SrMoO4 (Hill average from single-crystal elastic constants, 298 K) by measurement -> longitudinal speed of sound 5.106 km/s
SiO2 (α-quartz, along [001]) by measurement -> longitudinal speed of sound 6.32 km/s
NaCl (halite) by measurement -> longitudinal speed of sound 4.32 km/s
Mg2SiO4 (Pnma, olivine, Hill average from single-crystal elastic constants, 298 K) by measurement -> longitudinal speed of sound 8.569 km/s
B4C (ceramic, hot-pressed, 97% purity, about 99% dense, unstressed, 298 K) by measurement -> longitudinal speed of sound 14.12 km/s
InAs (F-43m, 2.4e+17 carriers per cm³, zincblende, along [110], 300 K) by measurement -> longitudinal speed of sound 4.35 km/s
KCl (sylvite, isotropic polycrystalline average) by measurement -> longitudinal speed of sound 3.88 km/s
MgCO3 (R-3c, calcite type, Hill average from measured single-crystal stiffnesses, 298 K) by measurement -> longitudinal speed of sound 8.241 km/s